Measured properties

- KNbO3 (at 632.8 nm, r33, clamped): Pockels coefficient (measured) 35 pm/V
- KH2PO4 (at 633 nm, r41 (r231), unclamped, about 10 kHz): Pockels coefficient (measured) 8.6 pm/V
- LiTaO3 (at 633 nm, r33, high frequency (clamped)): Pockels coefficient (measured) 36 pm/V
- LiTaO3 (at 630 nm, r33): Pockels coefficient (measured) 30 pm/V